Experiments find that AlSb (p-type, with Au, 300 K) has a Schottky barrier for holes of 0.55 eV.
Experiment gives Si (p-type, approximate, with PtSi) a Schottky barrier for holes of 0.22 eV.
Experiments find that GaAs (p-type, as-deposited contact, beta-AuZn phase, with AuZn) has a Schottky barrier for holes of 0.4 eV.
Experiments find that SiC (P63mc, (0001) face, 4H, laterally homogeneous, extrapolated to n=1, with Au) has a Schottky barrier for holes of 1.63 eV.
Experiment gives GaAs (p-type, chemically etched surface, orientation unknown, with Hf, 300 K) a Schottky barrier for holes of 0.68 eV.
Experiment gives GaN (ion sputtered and annealed surface, with Au) a Schottky barrier for holes of 1.21 eV.
Experiments find that C (diamond, fluorine-terminated surface, 2 nm Au film, with Au) has a Schottky barrier for holes of 2.26 eV.
Experiment gives Si (p-type, with CoSi2) a Schottky barrier for holes of 0.44 eV.
Experiments find that GaAs (vacuum-cleaved surface, with Al, 77 K) has a Schottky barrier for holes of 0.61 eV.
Experiment gives Si ((111) face, p-type, epitaxial type B, tentatively 8-fold interface, with CoSi2) a Schottky barrier for holes of 0.44 eV.
Experiments find that Si (amorphous, film, a-Si:H, hydrogenated amorphous Si, p-type, no intentional insulating layer, with Sm) has a Schottky barrier for holes of 0.98 eV.
Experiment gives InAs (p-type, with Au) a Schottky barrier for holes of 0.47 eV.
Experiments find that SiC (6H, alloyed Al(70%)/Ti contact, p-type ion-implanted, thermionic field emission analysis) has a Schottky barrier for holes of 0.53 eV.
Experiment gives Si (interface Fermi level relative to valence band maximum, with Al) a Schottky barrier for holes of 0.4 eV.
Experiment gives InAs (with Au, 77 K) a Schottky barrier for holes of 0.47 eV.
Experiments find that InP ((100) face, p-type, in hydrogen atmosphere, with Rh) has a Schottky barrier for holes of 0.82 eV.
Experiment gives Si (p-type, with Be) a Schottky barrier for holes of 0.56 eV.
Experiment gives GaAs ((100) face, p-type, with Mg) a Schottky barrier for holes of 0.55 eV.
Experiment gives Si (with PtSi) a Schottky barrier for holes of 0.22 eV.
Experiments find that GaN (α, p-type, with Au) has a Schottky barrier for holes of 0.57 eV.
Experiment gives GaN (p-GaN, conventionally cleaned, Au-capped Pt, effective barrier, ideality factor about 2, with Pt) a Schottky barrier for holes of 0.49 eV.
Experiments find that Si ((100) face, p-type, ideality factor 1.02, effective zero-bias barrier, with Al, 298 K) has a Schottky barrier for holes of 0.697 eV.
Experiments find that Si (p-type, approximate value, with PtSi) has a Schottky barrier for holes of 0.3 eV.
Experiment gives InP ((100) face, p-type, in hydrogen atmosphere, with Ru) a Schottky barrier for holes of 0.85 eV.
Experiment gives Si ((110) face, p-type, (110) silicide, 7-fold coordinated interface, with NiSi2) a Schottky barrier for holes of 0.45 eV.
Experiments find that GaAs ((110) face, p-type, atomically clean surface, with Ag, 77 K) has a Schottky barrier for holes of 0.44 eV.
Experiments find that Si ((100) face, p-type Si, approximate, with ErSi1.7) has a Schottky barrier for holes of 0.78 eV.
Experiments find that InP ((100) face, p-type, chemically etched surface, with Ag, 300 K) has a Schottky barrier for holes of 0.79 eV.
Experiments find that Si ((100) face, 3.6e+16 carriers per cm³, p-type; effective barrier lowered by about 10% facets at inhomogeneous epitaxial interface, with NiSi2) has a Schottky barrier for holes of 0.6 eV.
Experiments find that Si (p-type substrate, with ErSi) has a Schottky barrier for holes of 0.84 eV.
Experiment gives AlSb (with Au, 300 K) a Schottky barrier for holes of 0.55 eV.
Experiments find that GaAs (p-type, with Al) has a Schottky barrier for holes of 0.61 eV.